Experimental results

| formula | cohesive energy [kcal/mol], measured |
|---|---|
| Li (sublimation enthalpy at 25 C, 298 K) | 39 |
| Te (enthalpy of formation of gaseous atoms, 298 K) | 46 |
| Li (heat of sublimation to atoms at 25 C, 298 K) | 39 |
| Ta (Im-3m, bcc, enthalpy of atomization, 298 K) | 187 |
| Pd (energy of vaporization) | 93 |
| Y (enthalpy of sublimation) | 101 |
| As (enthalpy of atomization) | 72 |
| Am (enthalpy of formation of gaseous atoms at 298 K, 298 K) | 66 |
| U (sublimation enthalpy at 298 K, 298 K) | 117 |
| Ga | 62 |
| Na (heat of sublimation at 25 C, 298 K) | 26 |
| La (heat of sublimation at 298 K, 298 K) | 103 |
| Yb (atomization enthalpy at 298 K, 298 K) | 36 |
| Cd (P63/mmc, hcp, sublimation enthalpy at 298 K, 298 K) | 27 |
| Ca (heat of atomization at 25 C, 298 K) | 42 |
| Nd (enthalpy of atomisation at 298 K, 298 K) | 78 |
| Sm (enthalpy of sublimation at 298 K, 298 K) | 50 |
| BP (four-coordinate structure) | 229 |
| Sn (sublimation enthalpy at 298 K, 298 K) | 72 |
| Ir (enthalpy of atomization at 298.15 K, 298 K) | 159 |
| Al (enthalpy of formation of gaseous atoms, 298 K) | 78 |
| Ti (sublimation enthalpy at 298 K, 298 K) | 113 |
| Nd (hexagonal, heat of sublimation) | 76 |
| Tm | 56 |
| GaAs (ZnS type, atomization enthalpy at 298 K, 298 K) | 146 |
| SrCl2 (298 K) | 303 |
| Tb (hcp, heat of sublimation at 25 C, 298 K) | 93 |
| Mo (heat of sublimation at 25 C, 298 K) | 159 |